Measured properties

Li4Cu2.6GeCo4Sn12S32 (cubic, electrochemically lithiated) | measured | unit cell a = 10.172 Å
Mg2Cu6Al5 (Pm-3, D8c) | measured | unit cell a = 8.31 Å
Tl2Ca2Ba2Cu3O10 (ceramic, 2223, tetragonal, sample about 80% 2223 and 15% 2122 phase) | measured | unit cell c = 35.6 Å
H3PO4 (monoclinic, 298 K) | measured | unit cell b = 4.84 Å
Bi2Mo2O9 (I-4m2, β, tetragonal) | measured | unit cell c = 5.4 Å
CuPd (Pm-3m, CsCl type) | measured | unit cell a = 2.994 Å
Pb3NiTa2O9 (perovskite, 298 K) | measured | unit cell a = 4.01 Å
AsPd3 (DO_e) | measured | unit cell a = 9.986 Å, c = 4.83 Å
Ru2Ge3 (Ru2Si3 type, tetragonal) | measured | unit cell a = 5.709 Å
U12O35 (orthorhombic) | measured | unit cell a = 6.91 Å, b = 3.92 Å, c = 4.12 Å
BN (c-BN (cubic)) | measured | unit cell a = 3.615 Å
CePO4 (monazite) | measured | unit cell a = 6.788 Å, b = 7.016 Å, c = 6.465 Å
BaTiO3 (orthorhombic, below 5 C) | measured | unit cell a = 5.667 Å, b = 5.681 Å, c = 3.989 Å
EuI2 (EuI2 type (monoclinic)) | measured | unit cell a = 7.62 Å, b = 8.23 Å, c = 7.88 Å
Tc (P63/mmc, hcp, 99Tc isotope) | measured | unit cell a = 2.735 Å, c = 4.388 Å
PbTiS3 (monoclinic) | measured | unit cell a = 5.89 Å
RhSn2 (I4/mcm, C16, phase stable above 500 C) | measured | unit cell a = 6.41 Å, c = 5.656 Å
Cd6P7 (cubic, 300 K) | measured | unit cell a = 10.567 Å
Li2SiS3 (metastable orthorhombic) | measured | unit cell a = 11.436 Å, b = 6.605 Å, c = 6.487 Å
Na2Au (I4/mcm, Fe2B type) | measured | unit cell a = 7.402 Å, c = 5.511 Å
Bi12PbO19 (I23, powder, Bi12GeO20 type, 295 K) | measured | unit cell a = 10.271 Å
Ba3NaSi2B6O13(OH)7 (garrelsite) | measured | unit cell a = 13.43 Å, b = 8.45 Å, c = 14.61 Å
Fe3B7O12.65S0.85 (F-43c, powder, cubic boracite type) | measured | unit cell a = 12.146 Å
Fe (γ, fcc) | measured | unit cell a = 3.63 Å